Experiment gives Mn0.45Zn0.50Fe2.05O4 (298 K) a density of 5.1 g/cm³. Experiment gives KAlSi3O8 (C2/m, orthoclase, specific gravity of mineral) a density of 2.6 g/cm³. Experiment gives FClO3 (tetragonal, at liquid air temperature) a density of 2.2 g/cm³. Experiments find that Al2O3 (γ (cubic, defect spinel)) has a density of 3.4 g/cm³. Experiments find that K2Mn(CrO4)2(H2O)2 (triclinic) has a density of 2.8 g/cm³. Experiments find that NiAl (Pm-3m, B2) has a density of 6 g/cm³. Experiments find that Bi0.85Pr0.15FeO3 (ceramic, X-ray density, nominal composition, minor impurity phases present) has a density of 8.2 g/cm³. Experiments find that Li2B4O7 (tetragonal) has a density of 2.4 g/cm³. Experiment gives K4P4O12(H2O)2 (amorphous, printed as specific gravity, 287.65 K) a density of 2.3 g/cm³. Experiment gives AgSbS2 (C2/c, miargyrite, calculated from X-ray cell) a density of 5.3 g/cm³. Experiments find that Ir(NH3)6Cl3 has a density of 2.4 g/cm³. Experiment gives NiSb (breithauptite) a density of 8.2 g/cm³.